By experiment, one obtains for Pb0.6Ba0.4Nb2O6 (ceramic, poled, along poling axis, constant stress, low signal, 298 K) a static permittivity of 1500.